Values from experiment

- SiO2 (amorphous, given as specific gravity): density (measured) 2.2 g/cm³
- PbSO4 (Pnma, anglesite, calculated from X-ray cell): density (measured) 6.323 g/cm³